[measured] Cu3As (I-43d, at 540 nm, domeykite): reflectance = 52 %
[measured] Ta (at 600 nm, polished, near-normal incidence): reflectance = 45 %
[measured] Pt (film, at 600 nm): reflectance = 66 %
[measured] MnOOH (at 650 nm, manganite (γ), least principal value): reflectance = 14 %
[measured] Ag3Sb (dyscrasite, white light (3050 K source), relative to pyrite 54.5%, mean over orientations, 298 K): reflectance = 63 %
[measured] PbS (at 70000 nm, galena, natural crystal): reflectance = 84 %
[measured] Pb4Bi6S13 (at 400 nm, cannizzarite, R1, lower of two polarisations, natural mineral): reflectance = 49 %
[measured] Cu9Fe8S16 (I-43m, at 540 nm, talnakhite): reflectance = 39 %
[measured] AgCl (at 63000 nm, residual-ray band): reflectance = 39 %
[measured] Cu9S8 (at 700 nm, yarrowite, R2, higher-reflectance polarisation): reflectance = 23 %
[measured] Mo (at 10600 nm, polished mirror, 3.0 nm smoothness): reflectance = 98 %
[measured] CuFeS2 (at 700 nm, chalcopyrite, maximum): reflectance = 42 %
[measured] Ag (at 361 nm): reflectance = 77 %
[measured] Rh (film, at 500 nm, polished electroplated coating): reflectance = 76 %
[measured] Fe (at 400 nm): reflectance = 55 %
[measured] AgPb4Sb4S10 (at 580 nm, zoubekite, R2, anisotropic section): reflectance = 43 %
[measured] PdBiTe (P213, at 640 nm, michenerite): reflectance = 61 %
[measured] AgPb3MnSb5S12 (at 640 nm, uchucchacuaite, R1, lower of two polarisations): reflectance = 33 %
[measured] NiS (at 370 nm, millerite, unpolarised, mean over natural ore grains): reflectance = 21 %
[measured] CuBiS2 (Pnma, at 400 nm, emplectite, R1, lower polarised reflectance): reflectance = 29 %
[measured] Bi3Te2S (P-3m1, at 700 nm, sulphotsumoite, R1, lower of two polarised values): reflectance = 54 %
[measured] Na (at 589 nm, derived from measured n and k): reflectance = 97 %
[measured] ZnS (F-43m, at 470 nm, sphalerite): reflectance = 18 %
[measured] Ag3Hg (at 546 nm, luanheite, hexagonal, R2 of anisotropic section): reflectance = 70 %
[measured] Rh (at 400 nm, specular, Heraeus data): reflectance = 78 %
[measured] Cu3AsS4 (I-42m, at 580 nm, tetragonal, R1 of anisotropic section): reflectance = 26 %
[measured] Cd (at 1060 nm): reflectance = 71 %
[measured] InSb (at 826.6 nm, calculated from measured n and k): reflectance = 41 %
[measured] Ag (film, at 600 nm, freshly evaporated opaque coating): reflectance = 95 %
[measured] TiO2 (P42/mnm, at 600 nm, rutile, natural mineral, unpolarised light, mean over grains): reflectance = 21 %
[measured] FeAs2 (Pnnm, at 640 nm, loellingite, R2, polarised, natural mineral): reflectance = 50 %
[measured] MnO2 (at 540 nm, pyrolusite, minimum): reflectance = 19 %